Values from experiment

- CdSe: static permittivity (experimental) 9.44
- TiO2 (ceramic, rutile): static permittivity (experimental) 100
- CdGa2S4 (along c, 300 K): static permittivity (experimental) 9.6
- BaTiO3 (P4mm, tetragonal, clamped; literature values vary widely, along c): static permittivity (experimental) 106